Cu2Ba3Sn2S8 (cubic) | experimental | band gap 2.19 eV
Ga0.52In0.48P (film, lattice-matched to GaAs) | experimental | band gap 1.97 eV
Xe (solid, at zone centre, from ionization limit of Γ(3/2) exciton series, VUV absorption exciton series) | experimental | band gap 9.3 eV
In0.7Ga0.3As0.65P0.35 (film) | experimental | band gap 0.95 eV
ZrO2 | experimental | band gap 5.68 eV
GaAs (zincblende) | experimental | band gap 1.43 eV
LaAlO3 (perovskite) | experimental | band gap 5.6 eV
CeScO3 | experimental | band gap 2.91 eV
GaAs (F-43m, sphalerite, direct, 298 K) | experimental | band gap 1.35 eV
GeS (indirect, bulk) | experimental | band gap 1.65 eV
BN (cubic, indirect; from aligned B and N K-edge spectra, ±0.5 eV, X-ray emission and absorption) | experimental | band gap 6.0 eV
ZnO (P63mc, wurtzite, low-temperature data where available) | experimental | band gap 3.44 eV
InAs (195 K) | experimental | band gap 0.39 eV
CoTiO3 | experimental | band gap 2.2 eV
CdTe (direct) | experimental | band gap 1.45 eV
InP (direct, 0 K) | experimental | band gap 1.4 eV